Reported measurements

- BaF2 (γ): melting point (experimental) 1641 K
- MgAl2O4 (spinel): melting point (experimental) 2400 K
- Ag4P2O7: melting point (experimental) 843 K
- N2H4 (monoclinic): melting point (experimental) 274.6 K
- Na2MoO4 (SOL-D): melting point (experimental) 962 K
- O2 (solid, at 1 atm): melting point (experimental) 54.39 K
- BeBr2: melting point (experimental) 763.15 K
- Ca (β): melting point (experimental) 1112 K
- CaSiO3: melting point (experimental) 1817 K
- TaC (approximate): melting point (experimental) 4144 K
- Li2O (cubic): melting point (experimental) 1726 K
- GdCa4O(BO3)3 (Yb-doped, approximate value): melting point (experimental) 1753 K
- KNO3 (DSC onset, heating at 20 K/min): melting point (experimental) 603 K
- W2C (hexagonal, approximate): melting point (experimental) 3050 K
- I (under its own vapour pressure): melting point (experimental) 386.7 K
- YbMg2 (P63/mmc, C14 Laves): melting point (experimental) 991 K